Experimental results

composition	standard entropy (measured) [cal/(mol K)]
Ti (α, 298 K)	7.24
HgO (red, 298 K)	16.6
PbO (yellow)	16.9
BeAl2O4 (chrysoberyl, orthorhombic, 298 K)	15.58
V2O5 (orthorhombic, 298 K)	31.2
VI3 (R-3, BiI3 type, 298 K)	48.5
Mg2Ni (hexagonal, 298 K)	22.7
Sb2S3 (antimonite, 298 K)	42.65